{"formula": "Zn17Yb3 (1/1 approximant, Tsai-type)", "source": "measured", "unit cell": "a = 14.291 Å"}